formula, source, thermal conductivity [W/(m K)]
V (273 K), experimental, 31.3
Zr0.84Y0.16O1.92 (699.8 K), experimental, 1.56
"NH4H2PO4 (along a, 342 K)", experimental, 1.34
"LiYb0.25Y0.75F4 (along c, 83 K)", experimental, 9.35
Ba(Mg0.3333Ta0.6667)O3 (1473 K), experimental, 2.5
"In (polycrystal, 400 K)", experimental, 74
"Cu2SiS3 (high-temperature form, 300 K)", experimental, 2.3
"P (black phosphorus, along armchair)", experimental, 26
Mo (100 K), experimental, 179
TaC, experimental, 21.9
"Tl5Te3 (I4/mcm, tetragonal, 298 K)", experimental, 3.5
"AgGa0.93Te2 (lattice part, 850 K)", experimental, 0.18
"In (mean over 0-100 C, 273 to 373 K)", experimental, 80
Ni (298 K), experimental, 86
Li (400 K), experimental, 80
Cr3C2, experimental, 18.83
Mn (80 K), experimental, 5.3
"Re (solid at melting point, 3431 K)", experimental, 65
V (298 K), experimental, 31.9
Al2O3 (alumina), experimental, 36
"Mo (wire annealed at 900 C, 273 K)", experimental, 144
Cu0.706Zn0.294 (100 K), experimental, 70
"W (Im-3m, bcc)", experimental, 172
Cr (1033 K), experimental, 67